- NdCrO3 (approximate): melting point (measured) 2675 K
- CaFeSiO4: melting point (measured) 1483 K
- Ca3MgSi2O8 (merwinite, incongruent): melting point (measured) 1850 K
- KH2PO4: melting point (measured) 526 K
- Hg (solid, temperature on IPTS-68 scale): melting point (measured) 234.31 K
- Y2O3: melting point (measured) 2711 K
- MgCl2(H2O)6 (incongruent, to tetrahydrate and water): melting point (measured) 390 K
- As4S4 (monoclinic): melting point (measured) 593.15 K